Measured properties

According to lab measurements, CdSe (hexagonal, point group 6mm, unclamped, in the basal plane) has a static permittivity of 9.7.
According to lab measurements, Si3N4 (ceramic, at 6 GHz, rectangular cavity, sintered ceramic, 298 K) has a static permittivity of 8.18.
According to lab measurements, CuFe2O4 (polycrystal, at 6.6 cm wavelength, quenched from 1000 C, 298 K) has a static permittivity of 9.29.
In the laboratory, BiCo0.45Ti0.45Fe0.1O3 (ceramic, at 1 MHz, ball-milled 30 h, grain size about 250 nm, 473 K) shows a static permittivity of 393.7.
In the laboratory, CaTiO3 (ceramic, at microwave frequency) shows a static permittivity of 175.
In the laboratory, ZnS (microwave, 35 GHz) shows a static permittivity of 8.35.
In the laboratory, Na0.3995Bi0.5495Ba0.051Ti0.85Mg0.075Hf0.075O3 (ceramic, 298 K) shows a static permittivity of 1600.
According to lab measurements, Sr2AlNbO6 (ceramic, microwave frequency) has a static permittivity of 25.
In the laboratory, MnWO4 (eps11 component, 5-500 kHz, 298 K) shows a static permittivity of 19.3.
In the laboratory, LiNb3O8 shows a static permittivity of 34.
In the laboratory, Y2BaCuO5 (Pnma, ceramic, microwave frequency, cold isostatically pressed) shows a static permittivity of 8.3.
In the laboratory, LiTaO3 (constant stress, along c) shows a static permittivity of 44.
In the laboratory, Bi2ZnB2O7 (eps11 component, constant stress, along a, 298 K) shows a static permittivity of 36.8.
According to lab measurements, AlN (ceramic, hot pressed, at 8500 MHz, 773 K) has a static permittivity of 9.
According to lab measurements, CaCO3 (component eps33, at 94 GHz, 298 K) has a static permittivity of 8.31.
In the laboratory, Ca0.65La0.35Ti0.65Al0.35O3 (ceramic, orthorhombic perovskite, microwave frequency, sintered at 1480 C) shows a static permittivity of 45.92.
According to lab measurements, Tb0.9La0.1MnO3 (ceramic, approximate low-temperature plateau, about 3% TbO2 second phase, cracked ceramic, 60 K) has a static permittivity of 15.
According to lab measurements, NH4H2PO4 (100 kHz to 35 GHz, in the basal plane, 294.5 K) has a static permittivity of 57.1.
According to lab measurements, Ba2NaNb5O15 (constant strain (clamped), along c, 296 K) has a static permittivity of 32.
In the laboratory, InAs shows a static permittivity of 15.
In the laboratory, Pb0.4Ca0.6(Mg0.3333Nb0.6667)0.99Sn0.01O3 (ceramic, at 5 GHz) shows a static permittivity of 64.7.
In the laboratory, Si (Fd-3m, diamond, at 1 MHz, 77 K) shows a static permittivity of 11.7.
According to lab measurements, HfO2 (approximate, gate dielectric) has a static permittivity of 25.
According to lab measurements, MnNb2O6 (5 to 500 kHz, along c, 298 K) has a static permittivity of 30.7.
In the laboratory, NaCl shows a static permittivity of 6.1.
According to lab measurements, EuTiTaO6 (ceramic, aeschynite, microwave frequency, 298 K) has a static permittivity of 41.3.
According to lab measurements, CdSe (hexagonal, along c) has a static permittivity of 10.65.
According to lab measurements, TiO2 (P42/mnm, rutile, 1 kHz to 100 MHz, 293 K) has a static permittivity of 96.
In the laboratory, KH2PO4 (at 100 Hz-100 MHz, along c) shows a static permittivity of 21.
In the laboratory, BaTiO3 (ceramic, poled ceramic, along poling axis, ultrasonic frequency, along c, 298 K) shows a static permittivity of 1700.
According to lab measurements, BaSO4 (baryte, along c) has a static permittivity of 7.65.
In the laboratory, Sb4O6 (Fd-3m, senarmontite, at about 2 MHz) shows a static permittivity of 12.8.